Experimental results

Task: give the experimental result for Al (2p1/2, for Al).
Answer: core-level binding energy 73 eV

Task: give the experimental result for Yb (3d5/2, for Yb).
Answer: core-level binding energy 1527 eV

Q: What core-level binding energy has been measured for KI (5s, for I)?
A: 15 eV.

Q: What core-level binding energy has been measured for UO2 (4f7/2, for U)?
A: 380.8 eV.

Task: give the experimental result for C3N4 (powder, graphitic (g-C3N4), 1s, C=N-C nitrogen, C-C peak at 284.8 eV, for N).
Answer: core-level binding energy 398.8 eV

Q: What core-level binding energy has been measured for Cs (M5, for Cs)?
A: 726 eV.

Q: What core-level binding energy has been measured for Na (2s, for Na)?
A: 63.5 eV.

Task: give the experimental result for Cr (L3 (2p3/2), relative to Fermi level, for Cr).
Answer: core-level binding energy 574 eV